| formula | thermal conductivity [W/(m K)], measured |
|---|---|
| Cr2B (zero porosity, 293 K) | 16.7 |
| Cu0.71Zn0.29 (70/30 brass by weight, 373 K) | 126 |
| CaF2 (polycrystal, hot-pressed Irtran window material, 353 K) | 7.95 |
| SiO2 (quartz, along c, 298 K) | 12.6 |
| Se (trigonal (point group 32), along c, 273 K) | 4.81 |
| SiC (ceramic, hot-pressed, standard grade, approximate, 298 K) | 100 |
| P (white (α-P4), 300 K) | 0.235 |
| TiC (typical value, 873.2 K) | 37 |
| U (polycrystal, annealed, 298 K) | 26 |
| Mg (99.6% pure, 373.15 K) | 139.56 |
| BeO (ceramic, 1973 K) | 15 |
| Ca3Al2(SiO4)3 (grossular, 293 K) | 5.48 |
| Ag (473 K) | 425 |
| TiN (ceramic) | 28 |
| Y3Al5O12 (Ia-3d, ceramic, garnet, Nd-doped, transparent ceramic, 298 K) | 10 |
| Fe (673 K) | 49 |